Laboratory data

[lab-measured] CrNbN (Z-phase, tetragonal): unit cell = a = 3.037 Å, c = 7.391 Å
[lab-measured] La0.1Li0.1NaBa1.8Nb5O15 (orthorhombic tungsten bronze, 298 K): unit cell = c = 7.853 Å
[lab-measured] Be13W (tetragonal): unit cell = c = 4.23 Å
[lab-measured] GaN (cubic): unit cell = a = 4.51 Å
[lab-measured] Cs2CuCl2.6Br1.4 (powder, orthorhombic, 298 K): unit cell = a = 9.859 Å, b = 7.64 Å, c = 12.491 Å
[lab-measured] RbTiOAsO4: unit cell = b = 6.678 Å
[lab-measured] ScGaZn7O10 (R-3m, (1,7)-type): unit cell = a = 3.258 Å, c = 72.74 Å
[lab-measured] Hg (I4/mmm, β (body-centered tetragonal), phase formed below 79 K): unit cell = a = 3.995 Å, c = 2.825 Å
[lab-measured] Y45O38F59 (fluorite-derived ordered superstructure, long-period superstructure repeat, ideal composition of assigned stacking): unit cell = c = 248.2 Å
[lab-measured] PbClI (PbCl2 type): unit cell = a = 9.669 Å, b = 8.2 Å, c = 4.605 Å
[lab-measured] Ag2O (Pn-3, 298 K): unit cell = a = 4.72 Å
[lab-measured] NiSbS (cubic, F1 type): unit cell = a = 5.91 Å
[lab-measured] YSi (Bf): unit cell = a = 4.25 Å, b = 10.5 Å, c = 3.82 Å
[lab-measured] PrCr4Al8 (I4/mmm, CeMn4Al8 type): unit cell = a = 9.033 Å, c = 5.128 Å
[lab-measured] YRu3B2 (P6/mmm, hexagonal CeCo3B2 type): unit cell = c = 3.028 Å
[lab-measured] Pt(SN)4: unit cell = a = 8.57 Å, b = 7.69 Å, c = 11.14 Å
[lab-measured] Sr3La6(SiO4)6 (P63/m, apatite): unit cell = a = 9.71 Å, c = 7.244 Å
[lab-measured] NiFe1.75Cr0.25O4 (Fd-3m, powder, spinel): unit cell = a = 8.338 Å
[lab-measured] GaNi3 (Pm-3m, AuCu3 type): unit cell = a = 3.585 Å
[lab-measured] AgMgAs (C1): unit cell = a = 6.24 Å
[lab-measured] Cu4Sn7S16 (R-3m): unit cell = a = 7.372 Å, c = 36.01 Å
[lab-measured] MgIn2 (Pm-3m, L12): unit cell = a = 4.6 Å
[lab-measured] Cu3Sn (orthorhombic): unit cell = a = 5.529 Å, b = 47.75 Å, c = 4.323 Å
[lab-measured] Si2Te3 (hexagonal): unit cell = a = 7.429 Å, c = 13.471 Å
[lab-measured] Cu2Pb2(SeO4)(SeO3)(OH)4 (schmiederite, monoclinic): unit cell = b = 5.71 Å
[lab-measured] Al9FeNi (monoclinic T phase): unit cell = a = 6.207 Å, b = 6.271 Å, c = 8.598 Å
[lab-measured] CrCl3 (hexagonal): unit cell = a = 6.012 Å, c = 17.33 Å
[lab-measured] Ni3Pb2S2 (R-3m, shandite (β), 298 K): unit cell = a = 5.576 Å, c = 13.658 Å
[lab-measured] Zn0.93Mn0.07O (P63mc, film, wurtzite): unit cell = a = 3.25 Å, c = 5.24 Å
[lab-measured] SiO2 (P63/mmc, high-tridymite, hexagonal): unit cell = a = 5.03 Å, c = 8.22 Å
[lab-measured] Nb0.5Tc0.5 (Im-3m, bcc): unit cell = a = 3.17 Å
[lab-measured] UGaRh (P-62m, Fe2P type): unit cell = c = 3.945 Å